Reported measurements

composition	heat capacity (measured) [J/(mol K)]
Na2B4O7(H2O)10 (borax)	606